Laboratory data

Measurements on SiC (P63mc, 6H, along c, 298 K) yield a linear thermal expansion coefficient of 2.9 10⁻⁶/K.